| Material | Band-gap energy (eV) |
|---|---|
| Au2Bi | 0 |
| Cs3Bi | 0.5 |